Experimental results

compound, source, refractive index
Mn3O4, measured, 2.46
"Na2SO4(H2O)10 (at 589 nm, mirabilite, least principal value)", measured, 1.396
"Al (film, at 550 nm, wavelength approximate)", measured, 0.76
"NaBePO4 (P21/c, at 671 nm, beryllonite, Li line, middle principal value)", measured, 1.555
Si (infrared optical material), measured, 3.45
"Pb2(CrO4)O (C2/m, at 671 nm, phoenicochroite, middle principal value)", measured, 2.38
ThO2 (at 435.8 nm), measured, 2.135
"HgS (at 671 nm, cinnabar, natural mineral, along c)", measured, 3.146
"NiCl2(H2O)2 (at 589 nm, least principal value, 293 K)", measured, 1.62
GaSb, measured, 3.7
"BiFeO3 (film, at 600 nm, perovskite, polycrystalline film with some voids, graded-index fit)", measured, 3.22
"NaFePO4 (Pnma, at 589 nm, marićite, greatest principal value)", measured, 1.698
"Ba3Ce2(CO3)5F2 (at 589 nm, cebaite-(Ce), monoclinic, middle principal value)", measured, 1.735
"Sc2O3 (film, at 550 nm, wavelength approximate)", measured, 1.89
"CaAl12O19 (at 589 nm, β-alumina, greatest principal value)", measured, 1.757
"LiAlSi2O6 (at 589 nm, spodumene (kunzite), least principal value)", measured, 1.66